Experimental results

## Se (amorphous, vitreous)
Experimental results
Debye temperature: 90 K

## Mg1.8Fe0.2SiO4 (olivine, elastic, 1400 K)
Experimental results
Debye temperature: 662 K

## Mg
Experimental results
Debye temperature: 325 K

## K (mostly from low-temperature calorimetry)
Experimental results
Debye temperature: 91 K

## Sr (low-temperature limit, calorimetric, 0 K)
Experimental results
Debye temperature: 147 K

## TlSr2Ca0.5Pr0.5Cu2O7 (ceramic, 1212, minor 1201 phase present, elastic, 80 K)
Experimental results
Debye temperature: 282 K

## CdTe (F-43m, sphalerite, 0 K)
Experimental results
Debye temperature: 163 K

## Ge (Fd-3m, diamond)
Experimental results
Debye temperature: 362 K